Experiments find that Zn2P2O7 (C2/c, α, shortest at Zn(1) site, for Zn-O) has a bond length of 2 Å.

Experiments find that MnSe (F-43m, beta, zincblende, for Mn-Se) has a bond length of 2.5 Å.

Experiment gives Ti2.5Sb (P42/mmc, tetragonal, Ti2Bi type, for Ti-Sb) a bond length of 2.9 Å.

Experiment gives CaAl4Si2O10(OH)2 (margarite, mean over the six bonds of site M2, for Al-O) a bond length of 1.9 Å.

Experiment gives Co81P19 (amorphous, for Co-Co) a bond length of 2.5 Å.

Experiment gives Ag (for Ag-Ag, 298 K) a bond length of 2.9 Å.

Experiment gives (NSCl)3 (longer of two S-Cl bonds, for S-Cl) a bond length of 2.1 Å.

Experiment gives Mn (A6, tetragonal, for Mn-Mn) a bond length of 2.6 Å.